Laboratory data

- Fe1.9Sn0.1O3 (powder, γ (maghemite, inverse spinel related), octahedral Sn site, for Sn-O): bond length (experimental) 2.03 Å
- Bi2O3 (α (bismite), shortest distance, Bi2 site, for Bi-O): bond length (experimental) 2.14 Å
- SrFe2As2 (I4/mmm, ThCr2Si2 type, for Fe-As, 250 K): bond length (experimental) 2.389 Å
- Al4.5Si1.5O9.75 (Pbam, 3/2-mullite, tetrahedral T-O2, mixed Al/Si site, average structure, for (Al,Si)-O): bond length (experimental) 1.725 Å
- Ba0.4Sr0.6TiO3 (for Ba-O): bond length (experimental) 2.787 Å
- CsI (solid compared with melt, probably near melting point, for Cs-I): bond length (experimental) 4.08 Å
- VOSO4(H2O)3 (short vanadyl V=O bond, for V-O): bond length (experimental) 1.576 Å
- Cs2CuCl4 (for Cs-Cl): bond length (experimental) 3.42 Å
- (NH4)2MnF5 (equatorial F, shortest bond, for Mn-F): bond length (experimental) 1.838 Å
- Bi4In2Pb4S13 (Pnma, shortest of several Bi-S distances, for Bi-S): bond length (experimental) 2.631 Å
- Ni48Ge52 (amorphous, for Ge-Ge, 298 K): bond length (experimental) 2.41 Å
- Sr2Fe0.92V0.08MoO6 (I4/m, powder, double perovskite, Mo-O(2), 4 bonds per octahedron, for Mo-O, 300 K): bond length (experimental) 1.967 Å
- SmBa2Cu3O7 (Pmmm, orthorhombic, Cu(2)-O(2) in-plane bond, for Cu-O): bond length (experimental) 1.958 Å
- SmRh4B4 (P42/nmc, CeCo4B4 type, shortest metal-metal distance, for Rh-Rh): bond length (experimental) 2.65 Å
- Li0.52V2O5 (ε, short vanadyl V=O bond along c, for V-O): bond length (experimental) 1.6 Å
- YBa2Cu3O6.40 (P4/mmm, powder, tetragonal, Cu1-O1 bond, O1 partly occupied, for Cu-O, 296 K): bond length (experimental) 1.93 Å